Laboratory data

- SnTe (300 K): band gap (experimental) 0.2 eV
- CdGeAs2 (298 K): band gap (experimental) 0.52 eV
- Ga0.69In0.31As (polycrystal, direct, n = 5e16 to 2.5e18 cm-3, photoconductivity, 100 K): band gap (experimental) 1.02 eV
- Ga2O3 (P63mc, ε, approximate): band gap (experimental) 4.9 eV
- Ga0.5In0.5P (film, PL peak energy, disordered layer grown with Sb surfactant, photoluminescence, 20 K): band gap (experimental) 1.98 eV
- Se (direct, 0 K): band gap (experimental) 1.95 eV
- AlAs (F-43m, zincblende, indirect, 77 K): band gap (experimental) 2.22 eV
- KTaO3 (Pm-3m, cubic perovskite, first of two analyses of same data, Faraday effect, 77 K): band gap (experimental) 3.79 eV